Experimental results

LuVO3 (298 K) | experimental | heat capacity 99.6 J/(mol K)
Mn | experimental | heat capacity 27.4 J/(mol K)
Cu0.581Ni0.419 (tabulated as constant-volume specific heat, 300 K) | experimental | heat capacity 25.2 J/(mol K)
Zn(NO3)2(H2O)6 (solid) | experimental | heat capacity 400 J/(mol K)
Be (mean over 0 to 100 C, 273 to 373 K) | experimental | heat capacity 16.7 J/(mol K)
InSe (powder, average of two measurements, 298.15 K) | experimental | heat capacity 49.8 J/(mol K)
Ag2S (mean over 0-100 C, 273 to 373 K) | experimental | heat capacity 77.4 J/(mol K)
Ni4B3 (298 K) | experimental | heat capacity 128.12 J/(mol K)
NaCl (rock salt, mean over 0-100 C, 273 to 373 K) | experimental | heat capacity 51.4 J/(mol K)
HfCl4 (298 K) | experimental | heat capacity 120.46 J/(mol K)
Al2O3 (293 K) | experimental | heat capacity 78.05 J/(mol K)
NaNO3 (298 K) | experimental | heat capacity 90.3 J/(mol K)